Q: What refractive index has been measured for Pd (film, at 616 nm)?
A: 1.749.

Q: What refractive index has been measured for NiSO4(H2O)7 (at 589 nm, morenosite, least principal value)?
A: 1.4693.

Task: give the experimental result for AlBeSiO4(OH) (P21/c, at 589 nm, euclase, middle principal value).
Answer: refractive index 1.656

Task: give the experimental result for TiO2 (P42/mnm, at 610 nm, rutile, along c).
Answer: refractive index 2.8894

Q: What refractive index has been measured for Ca1.98Al2.01Mn1.00Si3.00O12(OH) (at 589 nm, epidote, synthetic, least principal value)?
A: 1.731.

Task: give the experimental result for Y3Al5O12 (at 800 nm).
Answer: refractive index 1.82

Q: What refractive index has been measured for GeS2 (at 589 nm, greatest principal value)?
A: 2.2.

Q: What refractive index has been measured for NaBePO4 (at 589 nm, beryllonite, least principal value)?
A: 1.55.

Q: What refractive index has been measured for CdTe (F-43m, at 27950 nm, zincblende)?
A: 2.53.

Task: give the experimental result for TiO2 (P42/mnm, at 589 nm, rutile, least principal value).
Answer: refractive index 2.616

Task: give the experimental result for SiO2 (amorphous, at 3300 nm).
Answer: refractive index 1.412

Task: give the experimental result for NiTh(NO3)6(H2O)8 (at 589 nm, greatest principal value).
Answer: refractive index 1.548

Task: give the experimental result for Ta (at 580 nm, thin-film databook value).
Answer: refractive index 2.05

Task: give the experimental result for Al2SiO5 (P-1, at 589 nm, kyanite, least principal value).
Answer: refractive index 1.716

Task: give the experimental result for C (Fd-3m, diamond, zero pressure).
Answer: refractive index 2.415

Task: give the experimental result for (Bi2O3)(UO3)2(H2O)3 (at 589 nm, uranosphaerite, greatest principal value).
Answer: refractive index 2.05

Q: What refractive index has been measured for KBr (wavelength not stated; infrared window material)?
A: 1.56.

Q: What refractive index has been measured for Si (film, at 600 nm, polycrystalline, approximate)?
A: 4.1.

Q: What refractive index has been measured for Be2SiO4 (at 589 nm, phenacite, in the basal plane)?
A: 1.654.

Task: give the experimental result for N4S4 (at 589 nm).
Answer: refractive index 2.046

Task: give the experimental result for ZnTe (film, at 550 nm).
Answer: refractive index 2.8

Task: give the experimental result for K2ZrSi3O9 (at 589 nm, wadeite, natural mineral, minor Ti and Na, in the basal plane).
Answer: refractive index 1.627

Q: What refractive index has been measured for SrTiO3?
A: 2.39.

Task: give the experimental result for LiIO3 (at 354.7 nm, in the basal plane).
Answer: refractive index 1.9822

Q: What refractive index has been measured for Fe5(SO4)6(OH)2(H2O)20 (at 589 nm, copiapite, greatest principal value)?
A: 1.597.

Q: What refractive index has been measured for BaSO4 (at 589 nm, barite, single listed value)?
A: 1.64.

Task: give the experimental result for CaF2 (polycrystal, at 8250 nm).
Answer: refractive index 1.3444

Task: give the experimental result for RbF (at 10000 nm).
Answer: refractive index 1.346

Q: What refractive index has been measured for NH4H2PO4 (at 1060 nm, along c, 293 K)?
A: 1.47.

Task: give the experimental result for MnSiO3 (at 589 nm, rhodonite, natural gem crystals, approximate, greatest principal value).
Answer: refractive index 1.744

Task: give the experimental result for (NH4)2FeCl5(H2O) (at 589 nm, least principal value).
Answer: refractive index 1.75

Task: give the experimental result for NaNO2 (at 643.8 nm, along b).
Answer: refractive index 1.4105